Experimental results

## Al (fcc, 293 K)
Lab-measured results
thermal conductivity: 239 W/(m K)